U (P42/mnm, β, 993 K) by measurement -> unit cell a = 10.75 Å, c = 5.65 Å
Ba (Im-3m, bcc, 298 K) by measurement -> unit cell a = 5.02 Å